Measured properties

Experiment gives Co0.6Ni0.4 a saturation moment per atom of 1.4 μB. Experiment gives TbMn1.6Fe0.4 (Fd-3m, polycrystal, C15 Laves, MgCu2 type, high-field data extrapolated to zero field, 30 K) a saturation moment per atom of 2.5 μB. Experiment gives Mg0.25Mn1.75SnO4 (Fd-3m, spinel, mean Mn valence 2.14) a saturation moment per atom of 0.12 μB. Experiments find that YCo11Ti (I4/mmm, ThMn12 type, 77 K) has a saturation moment per atom of 0.98 μB. Experiment gives Er0.95Dy0.05 (c-axis component of conical structure, along c, 4.2 K) a saturation moment per atom of 7.8 μB. Experiment gives SmFe10Cr2 (I4/mmm, ThMn12 type, 293 K) a saturation moment per atom of 0.94 μB. Experiments find that FePd3 (Pm-3m, Cu3Au type, approximate value) has a saturation moment per atom of 1 μB. Experiments find that Y3Fe5O12 has a saturation moment per atom of 0.25 μB. Experiment gives Co2FeAl (Fm-3m, L2_1, 4 K) a saturation moment per atom of 1.3 μB. Experiments find that Fe2O3 (saturation moment at 0 K, printed per Fe atom, ferromagnetic form, 0 K) has a saturation moment per atom of 0.48 μB. Experiment gives PrCo12B6 (R-3m, at 2 T, 4 K) a saturation moment per atom of 0.44 μB. Experiments find that LiFe2O3F (spinel) has a saturation moment per atom of 0.3 μB. Experiment gives Ni0.95V0.05 (average moment, in 57.3 kOe, 4.2 K) a saturation moment per atom of 0.33 μB. Experiments find that Tm3Fe5O12 (Ia-3d, garnet, 0 K) has a saturation moment per atom of 0.05 μB. Experiment gives Tm3Fe5O12 (Ia-3d, garnet) a saturation moment per atom of 0.06 μB. Experiments find that MnCrAlO4 (Fd-3m, spinel, 0 K) has a saturation moment per atom of 0.18 μB. Experiments find that YCo2.5Cu1.5B (at 9 T, 4.2 K) has a saturation moment per atom of 0.058 μB. Experiments find that Gd2NdFe5O12 (garnet, saturated in fields above 60 kOe, 4.2 K) has a saturation moment per atom of 0.39 μB. Experiment gives HgCr2S4 (spinel) a saturation moment per atom of 0.76 μB. Experiments find that Co2CrAl (ground state) has a saturation moment per atom of 0.39 μB. Experiment gives Fe3O4 (magnetite, extrapolated to 0 K, 0 K) a saturation moment per atom of 0.6 μB. Experiments find that Ti2FeRu3Rh2B2 (P4/mbm, at 7 T, 5 K) has a saturation moment per atom of 0.17 μB. Experiment gives Sm3Fe5O12 (garnet, 0 K) a saturation moment per atom of 0.27 μB. Experiments find that YFe10V2 (I4/mmm, ThMn12 type, average per 3d transition metal atom) has a saturation moment per atom of 1.3 μB.